Measured properties

Th2Zn17 (R-3m, Th2Zn17 type, hexagonal axes) | experimental | unit cell a = 9.03 Å, c = 13.2 Å
(NH4)2CdFe(NO2)6 (J2_1 or related structure) | experimental | unit cell a = 10.28 Å
PrSi2 (I41/amd, ThSi2 type, along c) | experimental | unit cell c = 13.71 Å
Nd(Co0.67Fe0.33)9Si2 (I41/amd, polycrystal, BaCd11-derived tetragonal, along c) | experimental | unit cell c = 6.4 Å
DyCrO3 (orthorhombic) | experimental | unit cell b = 5.52 Å
Pu (γ, face-centered orthorhombic, 483 K) | experimental | unit cell a = 3.16 Å, b = 5.762 Å
Pd5Bi3 (P63/mmc, NiAs type, high-temperature phase) | experimental | unit cell a = 4.51 Å
Li (bcc, 293 K) | experimental | unit cell a = 3.509 Å
Ce2(SO4)3(H2O)8 (orthorhombic) | experimental | unit cell a = 9.926 Å, b = 9.513 Å, c = 17.329 Å
Pr2Fe14B | experimental | unit cell a = 8.84 Å, c = 12.29 Å
Re (hexagonal) | experimental | unit cell a = 2.76 Å, c = 4.458 Å
MgCu1.5Si0.5 (P63/mmc, MgZn2 type (C14), Cu and Si ordered) | experimental | unit cell a = 5 Å, c = 7.87 Å
Na11U5O16 (P4232, powder, cubic) | experimental | unit cell a = 9.543 Å
SiO2 (β-tridymite) | experimental | unit cell a = 5.046 Å, c = 8.256 Å
Ca0.5NiBP2O8(H2O)3 (hexagonal) | experimental | unit cell a = 9.371 Å, c = 15.726 Å
NH4Cd(NO2)3 (Pm-3m, perovskite) | experimental | unit cell a = 5.36 Å
Ba3.87Sm9.42Ti18O54 (orthorhombic tungsten bronze-type, fundamental subcell, half the true superlattice c) | experimental | unit cell c = 3.819 Å
CsCaCl3 (Pm-3m, perovskite) | experimental | unit cell a = 5.396 Å
CsSO3F (I41/a, scheelite type) | experimental | unit cell a = 5.61 Å, c = 14.13 Å
Pb3Sb2S6 (orthorhombic) | experimental | unit cell c = 4.09 Å
KB3O5 (triclinic) | experimental | unit cell a = 10.63 Å, b = 10.64 Å, c = 13.01 Å
XeF5AsF6 (monoclinic) | experimental | unit cell a = 5.886 Å, b = 16.564 Å, c = 8.051 Å
CoZnTiO4 (Fd-3m, spinel) | experimental | unit cell a = 8.448 Å
ZnS (hexagonal) | experimental | unit cell a = 3.814 Å, c = 6.258 Å
Cu0.854Zn0.146 (Fm-3m, fcc) | experimental | unit cell a = 3.65 Å
Cr7S8 (defect NiAs type, hP3.75) | experimental | unit cell a = 3.464 Å, c = 5.763 Å
GdSI (hexagonal) | experimental | unit cell a = 10.73 Å, c = 4.24 Å
NaGaSnS4 (orthorhombic) | experimental | unit cell a = 12.529 Å, b = 23.36 Å, c = 7.029 Å
CoK2P2O7 | experimental | unit cell a = 7.884 Å, c = 11.262 Å
Eu(PO3)3 (orthorhombic) | experimental | unit cell a = 11.07 Å, b = 8.463 Å, c = 7.215 Å
TiSe0.5Te1.5 (P-3m1, CdI2 type) | experimental | unit cell a = 3.702 Å, c = 6.425 Å
Ca2B(OH)4AsO4 (I-4, cahnite) | experimental | unit cell a = 7.095 Å, c = 6.19 Å